{"formula": "SiO2 (silicalite (MFI), microporous pure-silica zeolite, zero loading, for CO2)", "source": "experimental", "heat of adsorption [kJ/mol]": 27}
{"formula": "Fe ((111) face, bcc, initial or plateau value at low coverage, for H2)", "source": "experimental", "heat of adsorption [kJ/mol]": 88}
{"formula": "NaCl (second-law, tracer amounts, for ReCl5)", "source": "experimental", "heat of adsorption [kJ/mol]": 64}
{"formula": "Fe (polycrystal, low coverage, for O2, 298 K)", "source": "experimental", "heat of adsorption [kJ/mol]": 570}
{"formula": "Pt (film, zero coverage, film with defects and steps, for H2)", "source": "experimental", "heat of adsorption [kJ/mol]": 89}
{"formula": "Ni (polycrystal, low coverage, for O2, 298 K)", "source": "experimental", "heat of adsorption [kJ/mol]": 500}
{"formula": "W (polycrystal, low coverage, for C2H4, 298 K)", "source": "experimental", "heat of adsorption [kJ/mol]": 420}
{"formula": "CsCl (second-law, tracer amounts, for HfCl4)", "source": "experimental", "heat of adsorption [kJ/mol]": 104}
{"formula": "Ta (film, initial heat, dissociative chemisorption, for N2, 298 K)", "source": "experimental", "heat of adsorption [kJ/mol]": 590}
{"formula": "Pt (very low coverage, attributed to dissociative adsorption at edges or steps, for CO, 298 K)", "source": "experimental", "heat of adsorption [kJ/mol]": 160}
{"formula": "Fe ((110) face, molecular chemisorbed N2, for N2)", "source": "experimental", "heat of adsorption [kJ/mol]": 31}
{"formula": "Ni ((110) face, zero-coverage limit of linear fit, molecular chemisorption, for N2)", "source": "experimental", "heat of adsorption [kJ/mol]": 40}
{"formula": "ZnO ((1010) face, for CO)", "source": "experimental", "heat of adsorption [kJ/mol]": 50.1}
{"formula": "W ((321) face, single W adatom binding energy, derived from desorption field, for W)", "source": "experimental", "heat of adsorption [kJ/mol]": 720}
{"formula": "Al2O3 (initial heat, low coverage, for H2O, 373 K)", "source": "experimental", "heat of adsorption [kJ/mol]": 220}
{"formula": "MgO (for Xe)", "source": "experimental", "heat of adsorption [kJ/mol]": 15.5}
{"formula": "Mo (polycrystal, zero coverage limit, for O2, 298 K)", "source": "experimental", "heat of adsorption [kJ/mol]": 755}